Measured properties

| formula | unit cell, lab-measured |
|---|---|
| MnFe(SiO3)2 (pyroxmangite) | a = 7.56 Å, b = 17.45 Å, c = 6.67 Å |
| Ca4PtO6 (orthorhombic) | a = 9.164 Å, b = 9.235 Å, c = 6.502 Å |
| MnSi2 (tetragonal) | a = 5.51 Å |
| CuAlSe2 (I-42d, chalcopyrite) | c = 10.9 Å |
| Ba3(PO4)2 (R-3m) | a = 5.6 Å, c = 21 Å |
| Zn2GaTe3I (cubic) | a = 6.04 Å |
| CsGaSnS4 (β, cubic) | a = 13.379 Å |
| CuAlSe2 (298 K) | a = 5.61 Å |
| Pb46Bi54S127 (cannizzarite, full coincidence unit cell, not subcell) | a = 189.8 Å, b = 4.09 Å, c = 74.06 Å |
| NbTc3 (I-43m, A12) | a = 9.625 Å |
| Ca2Fe3O2(AsO4)3(H2O)2 (kolfanite) | a = 17.86 Å, b = 19.66 Å, c = 11.11 Å |
| C2N2(NH) (defect-wurtzite (dwur), Si2N2O type) | a = 7.546 Å, b = 4.434 Å, c = 4.029 Å |